TaNi (chemical interdiffusion in the compound, for Ni, 1423 to 1573 K) was studied experimentally, and its activation energy of diffusion equals 306.9 kJ/mol. Mg (lattice self-diffusion, for Mg) was studied experimentally, and its activation energy of diffusion equals 135 kJ/mol. Fe (α, for C) was studied experimentally, and its activation energy of diffusion equals 80 kJ/mol. As measured, Fe0.9533Mn0.0467 (polycrystal, fcc, for Ni) is found to have an activation energy of diffusion of 270.5 kJ/mol. Ti (beta, first of two exponential terms, for Nb, 1273 to 1923 K) was studied experimentally, and its activation energy of diffusion equals 165 kJ/mol. As measured, Cu0.95Zn0.05 (α, chemical interdiffusion coefficient, for Zn, 1053 to 1188 K) is found to have an activation energy of diffusion of 167.5 kJ/mol. As measured, Ni0.9Cr0.1 (for Cr) is found to have an activation energy of diffusion of 278 kJ/mol. NiO (for Ni, 1013 to 1673 K) was studied experimentally, and its activation energy of diffusion equals 234.46 kJ/mol. As measured, Cu (for Ti, 973 to 1283 K) is found to have an activation energy of diffusion of 196 kJ/mol. As measured, NaF (above 960 C, for F) is found to have an activation energy of diffusion of 131.9 kJ/mol. Fe (Im-3m, α, for N) was studied experimentally, and its activation energy of diffusion equals 75 kJ/mol. Fe0.87Cr0.13 (polycrystal, for Cr, 1073 to 1673 K) was studied experimentally, and its activation energy of diffusion equals 231.9 kJ/mol. As measured, Cu0.9Zn0.1 (α, chemical interdiffusion coefficient, for Zn, 973 to 1183 K) is found to have an activation energy of diffusion of 170.8 kJ/mol. As measured, Fe (α, paramagnetic-state value, magnetic effect separated, for Co) is found to have an activation energy of diffusion of 251 kJ/mol. Ag (for V, 1012 to 1218 K) was studied experimentally, and its activation energy of diffusion equals 209 kJ/mol. As measured, RbAg4I5 (I, for Ag) is found to have an activation energy of diffusion of 8.2 kJ/mol.